Nd (P63/mmc, dhcp (ABAC), cubic sites, second lower ordering) was studied experimentally, and its Néel temperature equals 7.5 K.

Fe2Si2O6 (Pbca, orthoferrosilite, synthetic, approximate) was studied experimentally, and its Néel temperature equals 38 K.

As measured, NdMnO3 (Mn sublattice ordering) is found to have a Néel temperature of 85 K.

Fe3(PO4)2(OH)3(H2O)5 (ferristrunzite) was studied experimentally, and its Néel temperature equals 43 K.

As measured, Rb2MnF4 is found to have a Néel temperature of 38 K.

MnPS3 was studied experimentally, and its Néel temperature equals 78 K.

KMnF3 was studied experimentally, and its Néel temperature equals 90 K.

NiO (fcc) was studied experimentally, and its Néel temperature equals 523 K.

ErSb (Fm-3m, rock salt) was studied experimentally, and its Néel temperature equals 3.7 K.

As measured, TbPO4 (zircon type) is found to have a Néel temperature of 2.3 K.

MnPS3 (C2/m) was studied experimentally, and its Néel temperature equals 78 K.

As measured, HoVO3 (V sublattice ordering) is found to have a Néel temperature of 108 K.

Co3B7O13I was studied experimentally, and its Néel temperature equals 38 K.

As measured, BaMnF4 (BaMnF4 type) is found to have a Néel temperature of 25 K.

NiS (P63/mmc, B8_1 (NiAs type), quenched from 700 K) was studied experimentally, and its Néel temperature equals 263 K.

CuCrS2 (phase I, non-stoichiometric, 10% of Cu atoms interstitial) was studied experimentally, and its Néel temperature equals 43 K.

As measured, Sr2NiTeO6 (C2/m, powder, monoclinic double perovskite, nanocrystalline, 77 nm crystallites) is found to have a Néel temperature of 35 K.

PrBa2Cu3O6.95 (Pr sublattice ordering) was studied experimentally, and its Néel temperature equals 14 K.

Cr1.56Fe0.44O3 was studied experimentally, and its Néel temperature equals 146 K.

ErFe7.4Mn4.6 (I4/mmm, ThMn12 type, Mn-Mn order, coexists with ferromagnetic order, in 50 Oe) was studied experimentally, and its Néel temperature equals 176 K.

Ni2SiO4 (Pnma, olivine) was studied experimentally, and its Néel temperature equals 29 K.

NpSn3 was studied experimentally, and its Néel temperature equals 9.5 K.

As measured, LaFe12B6 (R-3m, SrNi12B6 type) is found to have a Néel temperature of 35 K.

As measured, PrBa2Cu3O7 (orthorhombic, Pr sublattice ordering, for Pr) is found to have a Néel temperature of 17 K.

Ag2NiAlF7 was studied experimentally, and its Néel temperature equals 18 K.

As measured, GdFeO3 (ordering of Gd moments only, Fe sublattice orders far higher) is found to have a Néel temperature of 2.5 K.

As measured, Cr1.2Fe0.8O3 (R-3c, corundum) is found to have a Néel temperature of 390 K.

Ca3MnN3 was studied experimentally, and its Néel temperature equals 85 K.

DyMn4Al8 was studied experimentally, and its Néel temperature equals 19 K.

YbMnO3 (P63cm, hexagonal, Mn sublattice ordering, approximate) was studied experimentally, and its Néel temperature equals 80 K.

As measured, RbMnF3 (cubic) is found to have a Néel temperature of 83 K.

As measured, Ce2RhIn8 is found to have a Néel temperature of 2.8 K.